Measured properties

- NaMgF3 (neighborite): density (lab-measured) 3.058 g/cm³